{"formula": "Rh (film, at 400 nm)", "source": "experimental", "reflectance [%]": 78}
{"formula": "PbMoO4 (at 450 nm, wulfenite, along c)", "source": "experimental", "reflectance [%]": 17}
{"formula": "Al (at 1000 nm, 99.996% purity)", "source": "experimental", "reflectance [%]": 95}
{"formula": "Pd3Pb2 (P63/mmc, at 580 nm, plumbopalladinite, NiAs type, Rp, lesser principal reflectance, natural mineral)", "source": "experimental", "reflectance [%]": 57}